Values from experiment

CdS (at 589 nm, effective rc, unclamped, magnitude only) was studied experimentally, and its Pockels coefficient equals 4 pm/V.
NH4H2PO4 (paraelectric, point group -42m, r41, unclamped) was studied experimentally, and its Pockels coefficient equals 24.5 pm/V.
KSr2Nb5O15 (at 633 nm, effective r_c = r33 - (no/ne)^3 r13, 298 K) was studied experimentally, and its Pockels coefficient equals 130 pm/V.
LiNbO3 (trigonal 3m, r33) was studied experimentally, and its Pockels coefficient equals 30.8 pm/V.
As measured, LiNbO3 (at 633 nm, r33, 1 MHz to 1 THz) is found to have a Pockels coefficient of 30.8 pm/V.
As measured, CdS (P63mc, at 10600 nm, greenockite, r13, unclamped) is found to have a Pockels coefficient of 2.45 pm/V.
As measured, ZnO (zincite, r13) is found to have a Pockels coefficient of -1.4 pm/V.
As measured, LiNbO3 (at 3390 nm, r51, clamped) is found to have a Pockels coefficient of 23 pm/V.
K3Li2Nb5O15 (at 632.8 nm, tungsten bronze, r42; Nb-rich crystal, 53.5 mol% Nb2O5) was studied experimentally, and its Pockels coefficient equals 87 pm/V.
GaAs (at 900 nm, zincblende, r41, clamped) was studied experimentally, and its Pockels coefficient equals 1.2 pm/V.
LiIO3 (hexagonal, r51, 298 K) was studied experimentally, and its Pockels coefficient equals 3.3 pm/V.
KH2PO4 (at 546 nm, tetragonal (-42m), r63, unclamped) was studied experimentally, and its Pockels coefficient equals -10.3 pm/V.